Experimental results

XeF3SbF6 (P21/c, calculated from X-ray cell) | measured | density 3.92 g/cm³
Cu(UO2)2(PO4)2(H2O)8 (P4/n, meta-torbernite) | measured | density 3.7 g/cm³
Pu (δ', body-centred tetragonal, phase stable at 457-479 C) | measured | density 16 g/cm³
CdS (P63mc, greenockite, wurtzite type, X-ray density) | measured | density 4.82 g/cm³
TaF5 (C2/m, monoclinic, calculated from X-ray cell) | measured | density 5.19 g/cm³
V2Ti3O9 (schreyerite, calculated from X-ray cell) | measured | density 4.48 g/cm³
Mg3Sb2 (P-3m1, hexagonal) | measured | density 4 g/cm³
Ca5(PO4)3OH | measured | density 3.16 g/cm³
HAl(UO2)4(PO4)4(H2O)16 (I4/mmm, sabugalite, calculated from X-ray cell) | measured | density 3.15 g/cm³
Pb11Sb12S29 (dadsonite, X-ray density from cell) | measured | density 5.76 g/cm³
Pb (polycrystal, rod) | measured | density 11.32 g/cm³
Pb3Bi2S6 (xilingolite, monoclinic, natural mineral, calculated from the cell) | measured | density 7.07 g/cm³